Experiment gives ZrSiO4 (at 589 nm, greatest principal value) a refractive index of 1.984.